| compound | longitudinal speed of sound [km/s], measured |
|---|---|
| Mg2SiO4 (forsterite, along [001]) | 8.6 |
| CoF2 (P42/mnm, rutile, isotropic Hill average from single-crystal elastic constants, 298 K) | 5.9 |